Reported measurements

| compound | standard entropy [J/(mol K)], lab-measured |
|---|---|
| Be2SiO4 (298.15 K) | 64.31 |
| Na2Mo2O7 (orthorhombic, 298 K) | 250.6 |
| ZnBr2 (298 K) | 139 |
| WCl6 (α1, 298 K) | 238.49 |